Experimental results

Task: give the experimental result for KTh2(PO4)3 (Cc, monoclinic).
Answer: density 5.451 g/cm³

Q: What density has been measured for SiO2 (powder, quartz, specific gravity, from quartz sand or sandstone)?
A: 2.65 g/cm³.

Task: give the experimental result for Ni (Fm-3m, fcc).
Answer: density 8.83 g/cm³

Task: give the experimental result for Na2AlSi3O8(OH) (ussingite).
Answer: density 2.5 g/cm³

Task: give the experimental result for Ce2O2S (hexagonal, 298 K).
Answer: density 6 g/cm³

Q: What density has been measured for Be3P2 (Mn2O3 type)?
A: 2.25 g/cm³.

Task: give the experimental result for CdS (hexagonal, 298 K).
Answer: density 4.82 g/cm³

Q: What density has been measured for MnWO4 (huebnerite)?
A: 7 g/cm³.

Task: give the experimental result for GdPS (Pnma, X-ray density).
Answer: density 6.03 g/cm³

Task: give the experimental result for (NH4)HCO3 (teschemacherite).
Answer: density 1.58 g/cm³

Q: What density has been measured for Ti3SiC2 (theoretical (full) density)?
A: 4.53 g/cm³.

Task: give the experimental result for Na0.46Ca0.54Al1.54Si2.46O8 (labradorite, 298 K).
Answer: density 2.701 g/cm³

Task: give the experimental result for NaCl (Fm-3m, halite, approximate specific gravity).
Answer: density 2.2 g/cm³

Q: What density has been measured for Be3Al2Si6O18 (P6/mcc, beryl, Linde hydrothermal synthetic emerald, Cr-doped)?
A: 2.678 g/cm³.

Q: What density has been measured for AgI (P63mc, iodyrite (hexagonal))?
A: 5.6 g/cm³.

Q: What density has been measured for NH4Al(SO4)2(H2O)12 (tschermigite)?
A: 1.645 g/cm³.

Task: give the experimental result for Sr2TmSbO6 (tetragonal).
Answer: density 6.86 g/cm³

Q: What density has been measured for FeS2 (Pnnm, marcasite)?
A: 4.9 g/cm³.

Task: give the experimental result for Au2Bi (maldonite, cubic, 298 K).
Answer: density 15.892 g/cm³

Q: What density has been measured for Mo2B5?
A: 7.48 g/cm³.

Task: give the experimental result for Cr2B (tetragonal).
Answer: density 6.53 g/cm³

Q: What density has been measured for Ca3Si2O7 (Ima2, kilchoanite, measured specific gravity)?
A: 2.99 g/cm³.

Q: What density has been measured for InCl3?
A: 3.45 g/cm³.

Q: What density has been measured for Sc5Si3 (P63/mcm, Mn5Si3 type)?
A: 3.3 g/cm³.

Task: give the experimental result for BaBr2 (orthorhombic).
Answer: density 4.78 g/cm³

Task: give the experimental result for Th3N4 (rhombohedral, theoretical (full) density).
Answer: density 10.5 g/cm³

Task: give the experimental result for Cu (whisker, 293 K).
Answer: density 8.9 g/cm³

Task: give the experimental result for Cu2GeSe3 (diamond type).
Answer: density 5.65 g/cm³

Q: What density has been measured for K1.40Sn2.20Bi7.40Se14 (monoclinic, calculated from X-ray cell)?
A: 6.732 g/cm³.

Task: give the experimental result for Fe25(PO4)14(OH)24 (P43212, lipscombite).
Answer: density 3.7 g/cm³

Q: What density has been measured for Cs2Hg3Sn2S8 (triclinic)?
A: 5.207 g/cm³.

Task: give the experimental result for AgHgAsS3 (C2/c, laffittite, synthetic).
Answer: density 6.11 g/cm³